{"formula": "CeCuSn (P63/mmc, CaIn2 type)", "source": "measured", "unit cell": "a = 4.57 Å, c = 7.903 Å"}
{"formula": "Y (hexagonal)", "source": "measured", "unit cell": "a = 3.65 Å, c = 5.73 Å"}
{"formula": "Co5B2P (tetragonal)", "source": "measured", "unit cell": "a = 5.42 Å, c = 10.2 Å"}
{"formula": "La (α (hexagonal))", "source": "measured", "unit cell": "a = 3.772 Å, c = 12.144 Å"}